Reported measurements

Experiments find that Pd (from cubic single-crystal elastic constants, 220 K) has a bulk modulus of 191.6 GPa. Experiments find that Mg0.85Fe0.15SiO3 (Pnma, bridgmanite, Birch-Murnaghan fit, K0' = 4) has a bulk modulus of 259 GPa. Experiment gives Al2O3 (isothermal, 300 K) a bulk modulus of 252 GPa. Experiment gives Al67Ti25Ni8 (Pm-3m, L1_2) a bulk modulus of 105 GPa. Experiments find that ZnO (P63mc, wurtzite) has a bulk modulus of 142.4 GPa. Experiment gives Be (hexagonal, Reuss value from single-crystal elastic constants, 100 K) a bulk modulus of 115.3 GPa. Experiment gives UO2 (Fm-3m, fluorite, mean cation polyhedral modulus, equals crystal's by symmetry) a bulk modulus of 230 GPa. Experiment gives Fe0.866Si0.134 (α (bcc), isothermal) a bulk modulus of 175 GPa. Experiments find that MgSiO3 (majorite) has a bulk modulus of 159.8 GPa. Experiment gives SiC (F-43m, 3C) a bulk modulus of 227 GPa. Experiment gives MgSiO3 (pyroxene) a bulk modulus of 107 GPa. Experiments find that Al (from single-crystal elastic constants, 373.2 K) has a bulk modulus of 78.6 GPa.